Laboratory data

formula	resistivity (lab-measured) [μΩ cm]
Ni0.81Fe0.19 (film, approximate, varies with thickness and deposition, 293 K)	22
Dy (residual resistivity subtracted, 295 K)	90
MoB	50
VB2 (probably sintered sample, 298 K)	19
MoC	50
Pb (80 K)	4.9
ThN (high-density zone-melted, residual resistivity 0.021 uohm m, 300 K)	17
Ni (273.2 K)	6.2
RbC8 (stage 1, conductivity, intercalated graphite, in the basal plane)	10
Al (99.99% purity, 293 K)	2.7
Au (DC conductivity)	2
Gd (hcp, 298 K)	127
Fe (conductivity, 298 K)	10
Mo2B (film, deposited film, may depend on deposition, 293 K)	40
Ni0.89Co0.11 (film, electrodeposited from sulfate solution, 293 K)	12
Al (electrical conductivity)	2.6
Na (bcc)	5
Ni80Fe20 (film, PVD film)	20
Co (P63/mmc, A3, 273 K)	5.1
TiNi (martensite, near-equiatomic alloy, approximate value)	80
Ru (273 K)	6.8
Mo (298 K)	5.4
Pt0.900W0.100 (nominal 9.5 wt% W alloy)	76
Y (hexagonal, along c, 298 K)	35